Measured properties

- BaGeOS2 (orthorhombic): unit cell (measured) c = 12.05 Å
- Zn2Bi3Sb3O14 (Fd-3m, ceramic, cubic pyrochlore, phase in ZnO varistor, containing dissolved Co, Mn and Cr): unit cell (measured) a = 10.45 Å
- PtS (P42/mmc, tetragonal): unit cell (measured) a = 3.48 Å, c = 6.11 Å
- FeSb (P63/mmc, NiAs type): unit cell (measured) a = 4.06 Å, c = 5.13 Å
- TlBa2CuO5 (P4/mmm, ceramic, 1021, tetragonal, 298 K): unit cell (measured) a = 3.87 Å, c = 9.69 Å
- Na2CO3 (P63/mmc, α, 773 K): unit cell (measured) a = 5.21 Å
- Sn2B3O6(OH): unit cell (measured) a = 4.43 Å, b = 11.03 Å, c = 13.96 Å
- CuTe (vulcanite): unit cell (measured) a = 3.15 Å
- NaSbF4(OH)2 (S1_12): unit cell (measured) a = 5.24 Å, c = 10 Å
- Li3P (P63/mmc, Na3As type): unit cell (measured) a = 4.27 Å, c = 7.59 Å
- CaRuO3 (orthorhombic perovskite): unit cell (measured) a = 5.36 Å, b = 5.53 Å, c = 7.67 Å
- Mn0.35Hg0.65Te (F-43m, zincblende): unit cell (measured) a = 6.42 Å
- Bi0.65Nd0.35FeO3 (polycrystal, orthorhombic orthoferrite, 298 K): unit cell (measured) a = 5.44 Å, b = 5.59 Å, c = 7.8 Å
- CaFBr (P4/nmm, PbFCl type): unit cell (measured) a = 3.88 Å, c = 8.05 Å
- TaRh3 (α-TaRh3, cubic): unit cell (measured) a = 3.86 Å
- Sc2NiIr5B2 (P4/mbm, 298 K): unit cell (measured) a = 9.22 Å, c = 3.1 Å
- Nd2Hf2O7 (Fd-3m, pyrochlore): unit cell (measured) a = 10.65 Å
- PrCoO3 (Pm-3m, cubic): unit cell (measured) a = 3.78 Å
- La1.86Sr1.14Cu2O6.22 (Sr3Ti2O7 type, tetragonal, annealed in O2): unit cell (measured) a = 3.87 Å, c = 20.05 Å
- Ni10P3Sn (powder, T1, Ni10P3Sn type): unit cell (measured) a = 7.67 Å
- BiFeO3 (film, 200 nm thick strained epitaxial film on SrTiO3, pseudocubic cell, c/a 1.016): unit cell (measured) a = 3.94 Å
- UO2(OH)2 (β, 298 K): unit cell (measured) a = 5.63 Å, b = 6.29 Å, c = 9.92 Å
- Mn5Al2Si3O10(OH)8 (pennantite): unit cell (measured) a = 5.45 Å, b = 9.5 Å, c = 14.4 Å
- AuTe2Br: unit cell (measured) a = 4.03 Å, b = 12.38 Å, c = 8.94 Å